Values from experiment

Fe7(Se0.85Te0.15)8 (C site, for Fe, 298 K) by measurement -> hyperfine field 15 T
NiFe0.3Cr1.7O4 (spinel, Ni2+ at tetrahedral site, positive sign, for Ni) by measurement -> hyperfine field 63 T
Gd3Fe5O12 (Ia-3d, powder, garnet, octahedral 16(a) site, for Fe, 298 K) by measurement -> hyperfine field 49 T
Fe (dilute impurity in iron host, for Hf) by measurement -> hyperfine field 63 T
Gd3Co11B4 (2c site, for Co, 4.2 K) by measurement -> hyperfine field 5.3 T
Gd2Fe14B (8j2 site, for Fe, 4.2 K) by measurement -> hyperfine field 40 T
Au0.95Mn0.05 (solid solution, Au site with no Mn nearest neighbour, for Au) by measurement -> hyperfine field 13 T
Fe (dilute impurity in iron host, for At) by measurement -> hyperfine field 254 T
Ce3Fe25Cr4 (Fe site type 1, for Fe, 4.2 K) by measurement -> hyperfine field 25 T
Fe3O4 (powder, magnetite, sextet with isomer shift 0.36 mm/s, in airborne particles, for Fe, 298 K) by measurement -> hyperfine field 49 T
La2CuO4 (ceramic, Fe probe at Cu site, 0.5% Fe substituted, approximate value, for Fe, 4.2 K) by measurement -> hyperfine field 48 T
YFeO3 (powder, orthorhombic perovskite, octahedral site, for Fe, 300 K) by measurement -> hyperfine field 50 T
K2NpO4 (for Np, 4.2 K) by measurement -> hyperfine field 109 T
Fe2O3 (powder, α (hematite), residual phase in ZnO+10 at.% Fe2O3 ball-milled 16 h, for Fe, 298 K) by measurement -> hyperfine field 51 T
FeOOH (goethite, Fe3+ sextet, for Fe, 298 K) by measurement -> hyperfine field 38 T
Fe3Sn (P63/mmc, DO19, for Fe, 77 K) by measurement -> hyperfine field 26 T